According to lab measurements, LiH3(SeO3)2 has a piezoelectric coefficient d12 of -22.3 pC/N.
In the laboratory, SiO2 (quartz) shows a piezoelectric coefficient d12 of -2.3 pC/N.